Experimental results

## ZnSiAs2 (I-42d, 8e+16 carriers per cm³, p-type, vapour transport with SiCl4, Hall, 298 K)
Experimental results
hole mobility: 32 cm²/(V s)

## AlSb (300 K)
Experimental results
hole mobility: 420 cm²/(V s)

## AlSb (F-43m, zincblende, p-type, hole density 1e16 cm-3 sample, 77 K)
Experimental results
hole mobility: 2000 cm²/(V s)

## Se (hexagonal, 300 K)
Experimental results
hole mobility: 10 cm²/(V s)

## GaAs (p-type layer, Be-implanted 1e14 ions/cm2 at 200 keV, annealed 550 C, about 60% activated)
Experimental results
hole mobility: 175 cm²/(V s)

## GdB66 (1.5e+15 carriers per cm³, Hall, 300 K)
Experimental results
hole mobility: 15 cm²/(V s)

## Cu2O (film, 1e+16 carriers per cm³, p-type, grown by atomic layer deposition)
Experimental results
hole mobility: 19 cm²/(V s)

## Si (acceptor density 1e16 cm-3, 300 K)
Experimental results
hole mobility: 420 cm²/(V s)

## GaSb (film, 8e+15 carriers per cm³, undoped p-type, heteroepitaxial MBE layer, Hall, 295 K)
Experimental results
hole mobility: 1400 cm²/(V s)

## C (monolayer, graphene, CVD-grown, transferred to SiO2/Si, sheet hole density 1.84e14 cm-2, Hall, 298 K)
Experimental results
hole mobility: 98.6 cm²/(V s)

## Cu2ZnSnSe4 (film, sputtered polycrystalline film, annealed at 350 C)
Experimental results
hole mobility: 15.1 cm²/(V s)

## ZnSe (3e+15 carriers per cm³, p-type, Li-doped, Hall, 298 K)
Experimental results
hole mobility: 20 cm²/(V s)